Laboratory data

composition & method & hyperfine field [kOe] \\
\hline
Co2MnGe (Co site, low temperature, field is negative, for Co) & experiment & 140.2 \\
Fe3O4 (Fe(III), A and B sites, for Fe, 85 K) & experiment & 510 \\
Fe2O3 (powder, hematite, supertransferred field at dilute Sn-119 impurity (from Sb-119) on bulk Fe site, for Sn, 298 K) & experiment & 122 \\
Fe3O4 (magnetite, tetrahedral A site, in mixture with iron niobates, for Fe, 298 K) & experiment & 489.5 \\
Fe (131Xe impurity implanted at room temperature, unannealed, intermediate-field site, vacancy-associated, for Xe) & experiment & 1130 \\
Y3Fe5O12 (garnet, octahedral site, for Fe, 300 K) & experiment & 485 \\
CoPt (partially ordered, order parameter S = 0.6, for Co, 4.2 K) & experiment & 151 \\
Pd2MnSb0.9Sn0.1 (high-field pattern of two-pattern fit, for Sb, 100 K) & experiment & 526 \\
CrO2 (one of two values found, for Cr) & experiment & 154 \\
CuFe2O4 (tetragonal, tetrahedral A site, for Fe, 300 K) & experiment & 478 \\
CrFe2Se4 (higher-field site of two Fe sites, magnetically ordered, for Fe) & experiment & 248 \\
Pr2Fe17N2.6 (18f site average, for Fe, 85 K) & experiment & 318 \\
Fe2O3 (maghemite, for Fe, 300 K) & experiment & 505 \\
Fe (α, foil, no external field, for Fe, 298 K) & experiment & 330 \\
FeF3 (P6/mmm, hexagonal tungsten bronze, for Fe) & experiment & 560 \\
Rh2MnPb (Fm-3m, L2_1 Heusler, 111Cd probe at Pb site, 2 at% Pb replaced by In, for Cd, 200 K) & experiment & 114 \\
GdCo2Si2 (for Gd, 4.1 K) & experiment & 289 \\
RbFeF3 (for Fe, 88.2 K) & experiment & 153 \\
K2IrF6 (polycrystal, zero applied field, for Ir, 0.068 K) & experiment & 446 \\
CoF2 (near 0 K, for Co, 0 K) & experiment & 180 \\
Fe3O4 (Fd-3m, inverse spinel, octahedral B site, Fe2+ column, for Fe, 200 K) & experiment & 485 \\
MnF2 (internal field at F-19 nucleus, including dipolar field, antiferromagnetic state, for F) & experiment & 40 \\
NiFe2O4 (Fd-3m, spinel, B (octahedral) site, for Fe) & experiment & 548 \\
Zn0.2Fe2.8O4 (Fd-3m, polycrystal, spinel, B (octahedral) site, for Fe, 298 K) & experiment & 454 \\
NpCo2 (polycrystal, Laves phase, Np site, for Np) & experiment & 980 \\
NiMnSb (F-43m, C1_b, approximate rounded value, low temperature, for Sb) & experiment & 300 \\
Cu3(Fe(CN)6)2(H2O)3 (for Fe, 4.2 K) & experiment & 266 \\
Lu3Fe5O12 (garnet, tetrahedral site, for Fe, 303 K) & experiment & 384 \\
Mn0.2Zn0.8Fe2O4 (B site, fitted pattern 1, in 50 kOe applied field, for Fe, 4.2 K) & experiment & 558 \\
Yb6Fe23 (Fm-3m, Th6Mn23 type, b site, for Fe, 16 K) & experiment & 370 \\
NiF2 (for Ni, 4.2 K) & experiment & 99 \\
Fe3(PO4)2(H2O)8 (field along local z axis, for Fe) & experiment & 135 \\